{"formula": "Be (sintered)", "source": "measured", "linear thermal expansion coefficient [10⁻⁶/K]": 12}
{"formula": "Sb (polycrystal, cast, specific gravity 6.88, 183 K)", "source": "measured", "linear thermal expansion coefficient [10⁻⁶/K]": 9.1}
{"formula": "H2O (hexagonal ice, 100 K)", "source": "measured", "linear thermal expansion coefficient [10⁻⁶/K]": 7}
{"formula": "Al (polycrystal, annealed, EC grade (1350) commercial-purity aluminium)", "source": "measured", "linear thermal expansion coefficient [10⁻⁶/K]": 24}
{"formula": "CrSi2 (293 to 1043 K)", "source": "measured", "linear thermal expansion coefficient [10⁻⁶/K]": 11}
{"formula": "Sb (along c, 273 to 673 K)", "source": "measured", "linear thermal expansion coefficient [10⁻⁶/K]": 20}
{"formula": "CaO (300 to 573 K)", "source": "measured", "linear thermal expansion coefficient [10⁻⁶/K]": 10}
{"formula": "Mn", "source": "measured", "linear thermal expansion coefficient [10⁻⁶/K]": 23}
{"formula": "KCl (Fm-3m, rocksalt, 293 K)", "source": "measured", "linear thermal expansion coefficient [10⁻⁶/K]": 37}
{"formula": "Ni0.47Cu0.53 (constantan, nominal 45Ni-55Cu by weight)", "source": "measured", "linear thermal expansion coefficient [10⁻⁶/K]": 15}
{"formula": "Gd3Sc2Ga3O12 (Ia-3d, garnet, Cr and Nd co-doped laser crystal)", "source": "measured", "linear thermal expansion coefficient [10⁻⁶/K]": 7.4}
{"formula": "Al2O3 (ceramic, 873 K)", "source": "measured", "linear thermal expansion coefficient [10⁻⁶/K]": 7.3}
{"formula": "AgCuSe (orthorhombic, along b, 295 to 423 K)", "source": "measured", "linear thermal expansion coefficient [10⁻⁶/K]": 169}
{"formula": "BeAl2O4 (chrysoberyl, along b, 273 to 373 K)", "source": "measured", "linear thermal expansion coefficient [10⁻⁶/K]": 6}
{"formula": "Mg (hexagonal, in the basal plane, 298 K)", "source": "measured", "linear thermal expansion coefficient [10⁻⁶/K]": 24}
{"formula": "Sc2(MoO4)3 (orthorhombic Sc2(WO4)3 type, along a, 183 to 298 K)", "source": "measured", "linear thermal expansion coefficient [10⁻⁶/K]": -8.4}
{"formula": "HgTe (F-43m, zincblende, 75 K)", "source": "measured", "linear thermal expansion coefficient [10⁻⁶/K]": 1.2}
{"formula": "EuO (Fm-3m)", "source": "measured", "linear thermal expansion coefficient [10⁻⁶/K]": 13}
{"formula": "Lu (hexagonal, 673 K)", "source": "measured", "linear thermal expansion coefficient [10⁻⁶/K]": 12}
{"formula": "BeO (axis average (2a+c)/3, 301 to 525 K)", "source": "measured", "linear thermal expansion coefficient [10⁻⁶/K]": 6.8}
{"formula": "SiC (CVD, 3.190 g/cm3, 298 to 1523 K)", "source": "measured", "linear thermal expansion coefficient [10⁻⁶/K]": 4.8}
{"formula": "Cd (in the basal plane, 300 K)", "source": "measured", "linear thermal expansion coefficient [10⁻⁶/K]": 20}
{"formula": "Pt (720 K)", "source": "measured", "linear thermal expansion coefficient [10⁻⁶/K]": 10}
{"formula": "Be (hexagonal, in the basal plane, 298 K)", "source": "measured", "linear thermal expansion coefficient [10⁻⁶/K]": 12}